Task: give the experimental result for Y3Fe5O12 (Ia-3d, garnet, tetrahedral d site, for Fe-O).
Answer: bond length 1.9 Å

Task: give the experimental result for Ca2P2O7(H2O)2 (bridging O, for P-O).
Answer: bond length 1.6 Å

Task: give the experimental result for Cu3WO6 (three short bonds of distorted octahedron, for W-O).
Answer: bond length 1.8 Å

Q: What bond length has been measured for Pr2Si2O7 (P21/c, G-type, Si(2)-O(1) bridging bond, for Si-O)?
A: 1.6 Å.

Task: give the experimental result for PCl5 (average in PCl6- octahedra, for P-Cl).
Answer: bond length 2.1 Å

Task: give the experimental result for Ni4B3 (monoclinic mC28, shortest, B(2) site, for Ni-B).
Answer: bond length 2 Å

Task: give the experimental result for HgTe (for Hg-Te).
Answer: bond length 2.8 Å

Task: give the experimental result for Mg2Sn (antifluorite, for Mg-Sn).
Answer: bond length 2.9 Å

Q: What bond length has been measured for Na2Cs (P63/mmc, hexagonal Laves-type, for Cs-Cs, 223 K)?
A: 4.9 Å.

Task: give the experimental result for BaTiO3 (tetragonal perovskite, middle four of twelve, for Ba-O, 298 K).
Answer: bond length 2.8 Å

Task: give the experimental result for H2O (Fd-3m, ice Ic, for O-O).
Answer: bond length 2.8 Å

Task: give the experimental result for Ag (fcc, for Ag-Ag).
Answer: bond length 2.9 Å

Task: give the experimental result for SnO2 (P42/mnm, rutile, four shorter bonds of six, for Sn-O).
Answer: bond length 2 Å

Task: give the experimental result for RbBr (for Rb-Br, 298 K).
Answer: bond length 3.4 Å

Q: What bond length has been measured for (NH4)2Cu(H2O)6(SO4)2 (to H2O, shortest pair of distorted octahedron, for Cu-O)?
A: 2 Å.

Task: give the experimental result for NiH (for Ni-H).
Answer: bond length 1.9 Å